Reported measurements

composition	hyperfine field (measured) [kOe]
Fe (133Cs impurity implanted at room temperature, unannealed, intermediate-field site, vacancy-associated, for Cs)	135
CuCr2Se4 (Fd-3m, spinel, extrapolated to 0 K, for Cr, 0 K)	161
Fe7S8 (monoclinic, ordered vacancies, B or C site, for Fe, 298 K)	252
Fe0.99W0.01 (at dilute 178Hf nuclei from decay of 178W in iron, for Hf, 78 K)	547
Fe2O3 (powder, haematite, minority phase in mixture, for Fe, 295 K)	512
Fe (at impurity nucleus in host metal, for Cu, 273 K)	212.7
FeOOH (δ, octahedral site, for Fe, 77 K)	505
Fe (polycrystal, for Fe, 298 K)	332.3
V2O3 (for V, 105 K)	175
FeCl2(H2O)4 (component along local x axis, for Fe)	440
FeCl2(H2O)1 (extrapolated to 0 K, for Fe, 0 K)	251
Pr2Fe17 (9d6 site, for Fe, 85 K)	282